Experimental results

When MgO (ceramic, 3-7% porosity, 293 K) is measured, the thermal conductivity is 34.3 W/(m K).